Values from experiment

PbTe by measurement -> electronic permittivity 32
Na0.43Ca0.57Al1.57Si2.43O8 (plagioclase (labradorite), at optical frequencies) by measurement -> electronic permittivity 2.45
CoO (295 K) by measurement -> electronic permittivity 5.4
BN (F-43m, zincblende, 300 K) by measurement -> electronic permittivity 4.5
BaSe (Fm-3m, rock-salt) by measurement -> electronic permittivity 4.97
CdSnAs2 (I-42d, chalcopyrite) by measurement -> electronic permittivity 13.7
LiI (squared refractive index extrapolated from visible to infinite wavelength) by measurement -> electronic permittivity 3.55
AlP (cubic) by measurement -> electronic permittivity 7.5
SiO2 (quartz, optical frequencies, along c) by measurement -> electronic permittivity 2.41
CuGaS2 (in the basal plane) by measurement -> electronic permittivity 6.2
BaTiO3 (square of refractive index) by measurement -> electronic permittivity 5.8
Te (square of the index at 7-20 um, in the basal plane) by measurement -> electronic permittivity 23
SrO by measurement -> electronic permittivity 3.46
Ge by measurement -> electronic permittivity 16.5
AgCNO (fulminate) by measurement -> electronic permittivity 6.8
Sn (Fd-3m, α, background value in the free-carrier absorption region, 300 K) by measurement -> electronic permittivity 24